Measured properties

When Pb is measured, the vacancy formation energy is 0.631 eV.
When Ag (for Ag, 400 to 800 K) is measured, the vacancy formation energy is 0.98 eV.
Researchers measured Cd (hcp) and found that its vacancy formation energy is 0.41 eV.
When Ag (from vacancy concentration near melting, formation entropy taken as 1.5k, for Ag) is measured, the vacancy formation energy is 1.09 eV.
Researchers measured W (for W) and found that its vacancy formation energy is 3.7 eV.
When TiAl (γ, for Ti) is measured, the vacancy formation energy is 1.41 eV.
When Na (near the melting temperature) is measured, the vacancy formation energy is 0.36 eV.
When Ni (fcc) is measured, the vacancy formation energy is 1.55 eV.